| formula | linear thermal expansion coefficient [10⁻⁶/K], measured |
|---|---|
| ZnS (F-43m, sphalerite, 298 K) | 6 |